Measured properties

Task: give the experimental result for Ti (P63/mmc, polycrystal, α, hcp, untextured, 1155 K).
Answer: Young's modulus 58 GPa

Task: give the experimental result for ZnO (298 K).
Answer: Young's modulus 123.6 GPa

Q: What Young's modulus has been measured for MgAl2O4 (ceramic, dense-sintered, 1523 K)?
A: 84.34 GPa.

Task: give the experimental result for ZnSe.
Answer: Young's modulus 80 GPa

Task: give the experimental result for Mg2Al4Si5O18 (ceramic, cordierite).
Answer: Young's modulus 139 GPa

Q: What Young's modulus has been measured for Al2O3 (polycrystal)?
A: 372 GPa.

Q: What Young's modulus has been measured for SiO2 (amorphous, 300 K)?
A: 72.6 GPa.

Task: give the experimental result for Si3N4 (ceramic, β, hot-pressed, MgO additive, minor oxynitride and WC inclusions).
Answer: Young's modulus 310 GPa

Q: What Young's modulus has been measured for ZnO (polycrystal, hexagonal, isotropic average from single-crystal data, 293 K)?
A: 122 GPa.

Q: What Young's modulus has been measured for Al2O3 (typical substrate material)?
A: 359 GPa.

Q: What Young's modulus has been measured for KF (Fm-3m)?
A: 41 GPa.

Task: give the experimental result for Al2O3 (ceramic, 99.7% Al2O3 ceramic).
Answer: Young's modulus 380 GPa

Task: give the experimental result for As2S3 (amorphous).
Answer: Young's modulus 16.2 GPa

Q: What Young's modulus has been measured for SiC (ceramic, hot pressed, open porosity below 0.5%)?
A: 400 GPa.

Q: What Young's modulus has been measured for Mg (tensile)?
A: 44 GPa.

Q: What Young's modulus has been measured for Al2O3 (ceramic, 99.5% alumina, >99% dense, microwave-annealed 1400 C, 20 mm tile)?
A: 373.2 GPa.

Task: give the experimental result for Cu (polycrystal, cold-drawn, 298 K).
Answer: Young's modulus 127 GPa

Task: give the experimental result for SiC (P63mc, 4H, along [11-20]).
Answer: Young's modulus 497 GPa

Q: What Young's modulus has been measured for SiO2 (quartz, in the basal plane)?
A: 80 GPa.

Q: What Young's modulus has been measured for Si (polycrystal, LPCVD polysilicon film, deposited at 560 C)?
A: 147 GPa.

Q: What Young's modulus has been measured for Er (derived from other measured elastic data)?
A: 73.3 GPa.

Q: What Young's modulus has been measured for CoSb3 (Im-3, skutterudite, 99% dense, 298 K)?
A: 148 GPa.

Task: give the experimental result for TaBe12 (polycrystal, pressed, 96.0% dense, 1643 K).
Answer: Young's modulus 89.73 GPa

Q: What Young's modulus has been measured for RbCl (polycrystal, cubic, 293 K)?
A: 21 GPa.

Task: give the experimental result for Bi2Se3 (R-3m, film, rhombohedral, 360 nm polycrystalline (001)-oriented film on sapphire, 298 K).
Answer: Young's modulus 58.6 GPa

Q: What Young's modulus has been measured for WC (1003 K)?
A: 690 GPa.

Task: give the experimental result for Ta2O5 (film, anodic oxide on sputtered Ta, 480 nm, 298 K).
Answer: Young's modulus 140 GPa

Q: What Young's modulus has been measured for Al2O3 (polycrystal, α, continuous fibre, along fibre axis)?
A: 385 GPa.

Task: give the experimental result for SiO2 (amorphous, fused silica, approximate).
Answer: Young's modulus 70 GPa

Task: give the experimental result for Ba (Im-3m, bcc).
Answer: Young's modulus 15.57 GPa

Q: What Young's modulus has been measured for Ag (thin rod)?
A: 75 GPa.

Task: give the experimental result for Ti2AlN (ceramic, approximate, 96 wt% pure, hot-pressed at 1300 C).
Answer: Young's modulus 235 GPa